Reported measurements

Task: give the experimental result for Ru (heat of sublimation, read off a published curve).
Answer: cohesive energy 6.9 eV per atom

Task: give the experimental result for I (atomisation enthalpy at 298 K, from standard state, 298 K).
Answer: cohesive energy 1.1139 eV per atom

Task: give the experimental result for Mg.
Answer: cohesive energy 1.6 eV per atom

Task: give the experimental result for SnO2.
Answer: cohesive energy 4.76 eV per atom